Experimental results

compound, source, unit cell
Cs6C60 (body-centered cubic), measured, a = 11.79 Å
"Nd1.11Fe4B4 (Fe-B sublattice subcell of composite structure, 298 K)", measured, c = 3.9 Å